- Na5Fe3F14 (γ): magnetic order (measured) ferrimagnetic
- K2NiF4 (K2NiF4 type): magnetic order (measured) antiferromagnetic
- UAs (Fm-3m, rock-salt, double-k type-I, spins along [110]): magnetic order (measured) antiferromagnetic
- UO2 (uraninite): magnetic order (measured) antiferromagnetic
- MnGe (P213, B20 (FeSi type)): magnetic order (measured) antiferromagnetic
- Nd3Co12NiB2: magnetic order (measured) ferromagnetic
- NiF2: magnetic order (measured) antiferromagnetic
- Fe2C (χ): magnetic order (measured) ferromagnetic
- Ce3Pd20Si6 (Fm-3m, Cr23C6 type, phase III, below antiferroquadrupolar phase): magnetic order (measured) antiferromagnetic
- RbMnBr3 (P63/mmc, CsNiCl3 type, spiral in basal plane, antiferromagnetic along c): magnetic order (measured) antiferromagnetic
- Fe2Hf0.86Ta0.14 (hexagonal Laves phase, below first-order transition at 255 K): magnetic order (measured) ferromagnetic
- Cr2Ge2Te3: magnetic order (measured) ferromagnetic